Laboratory data

Measurements on Ag3AuSe2 (β (low-temperature, cI48)) yield a unit cell of a = 9.95 Å.

By experiment, one obtains for TaC0.41 (β, hexagonal) a unit cell of a = 3.101 Å, c = 4.933 Å.

Measurements on Hg2Br2 (calomel type, face-centred tetragonal cell) yield a unit cell of a = 6.61 Å, c = 11.16 Å.

By experiment, one obtains for Ag11In4Sb57Te28 (R-3m, A7, initial phase before compression) a unit cell of a = 4.307 Å, c = 11.214 Å.

By experiment, one obtains for PtGe (MnP type) a unit cell of a = 6.088 Å, b = 5.732 Å, c = 3.711 Å.

By experiment, one obtains for K2O (Fm-3m, anti-fluorite, 298 K) a unit cell of a = 6.436 Å.

Measurements on Cu2SnS3 (monoclinic) yield a unit cell of c = 6.659 Å.

Measurements on ErH3 yield a unit cell of a = 3.621 Å, c = 6.526 Å.

Measurements on BaTiO3 (orthorhombic perovskite, cell with a and b near 4.01 times root 2) yield a unit cell of c = 3.99 Å.

By experiment, one obtains for Ca4In2N (tetragonal) a unit cell of c = 29.114 Å.

By experiment, one obtains for La3InN (cubic) a unit cell of a = 5.102 Å.

By experiment, one obtains for Mn (P4132, β) a unit cell of a = 6.289 Å.